Reported measurements

composition	bond length (experimental) [Å]
Ce7Ni2Si5 (Pnma, shortest Ni-Si distance, for Ni-Si)	2.24
CrOF3 (P41, for Cr-O)	1.542
CuEuO2 (R-3m, delafossite, for Eu-O)	2.302
Ga2O3 (β, octahedral Ga, for Ga-O)	2
(NH4)2S2O8 (P21/c, peroxide bond, for O-O)	1.5
Mn0.92NiGeIn0.08 (for Ge-Mn, 298 K)	2.78
K2OsBr6 (for Os-Br)	2.51
Ni5P4 (P(3)-P(2), for P-P)	2.189
CoS (P63/mmc, β, NiAs type, for Co-S)	2.33
YOF (R-3m, powder, rhombohedral, shortest Y-F, for Y-F)	2.41
NaCl (for Na-Cl)	2.815
ScF3 (for Sc-F)	2.01
Li2AuBi (NaTl type, for Au-Bi)	2.88
CsBi2 (Fd-3m, MgCu2 type, for Cs-Bi)	4.05
N2H6F2 (solid, for N-N)	1.42
Gd12I17C6 (for C-C)	1.44